Measured properties

In the laboratory, Cu (Fm-3m, fcc, for Cu-Cu, 298 K) shows a bond length of 2.556 Å.
In the laboratory, Cs3Mo2Cl9 (for Mo-Mo) shows a bond length of 2.67 Å.
In the laboratory, Cu20Sn6 (P63, ζ-bronze, average over nearest neighbours, for Cu-Cu) shows a bond length of 2.65 Å.
According to lab measurements, Po (α, cubic, for Po-Po, 283 K) has a bond length of 3.345 Å.
In the laboratory, Zr(IO3)4 (4 shorter of 8 bonds, for Zr-O) shows a bond length of 2.197 Å.
In the laboratory, CuBr2 (four short bonds of elongated octahedron, for Cu-Br) shows a bond length of 2.4 Å.
According to lab measurements, Si (diamond, for Si-Si) has a bond length of 2.33 Å.
In the laboratory, EuGdCuTe3 (Pnma, average over coordination polyhedron, for Eu-Te) shows a bond length of 3.377 Å.
In the laboratory, Mg3P2O8 (mean metal-anion distance, for Mg-O) shows a bond length of 2.121 Å.
In the laboratory, CaTiO3 (Pnma, GdFeO3-type perovskite, mean over the BO6 octahedron, for Ti-O) shows a bond length of 1.949 Å.
According to lab measurements, NbSe4I0.33 (P4/mnc, for Se-Se) has a bond length of 2.34 Å.
In the laboratory, Pd4Se (P-421c, tetragonal, for Pd-Se) shows a bond length of 2.46 Å.
According to lab measurements, CdTe (F-43m, zincblende, derived from lattice constant, for Cd-Te) has a bond length of 2.806 Å.
In the laboratory, EuCu2Si2 (I4/mmm, ThCr2Si2 type, for Cu-Si) shows a bond length of 2.376 Å.
In the laboratory, Tb117Fe52Ge112 (Fm-3m, for Fe-Ge) shows a bond length of 2.4023 Å.
According to lab measurements, Mo2S3 (monoclinic, within zig-zag Mo chains, for Mo-Mo) has a bond length of 2.86 Å.
In the laboratory, Al2SiO4F1.8(OH)0.2 (triclinic topaz, mean of third of four non-equivalent SiO4 tetrahedra, for Si-O) shows a bond length of 1.647 Å.
In the laboratory, GeI4 (intramolecular bond in molecular crystal, for Ge-I) shows a bond length of 2.498 Å.
In the laboratory, Na2S (Fm-3m, antifluorite, for Na-S) shows a bond length of 2.83 Å.
In the laboratory, LuPO4 (I41/amd, zircon, shorter of two rare-earth-oxygen distances, for Lu-O) shows a bond length of 2.264 Å.
In the laboratory, CrF2 (monoclinic distorted rutile, shortest of three pairs of distances, for Cr-F) shows a bond length of 1.98 Å.
According to lab measurements, Al2SiO4F1.8(OH)0.2 (triclinic topaz, mean of first of four non-equivalent SiO4 tetrahedra, for Si-O) has a bond length of 1.649 Å.
According to lab measurements, ZrO2 (monoclinic, bond Ia of ZrO7 polyhedron, for Zr-O) has a bond length of 2.057 Å.
In the laboratory, Na6TeW6O24(H2O)22 (P-1, mean of the TeO6 octahedron, for Te-O) shows a bond length of 1.924 Å.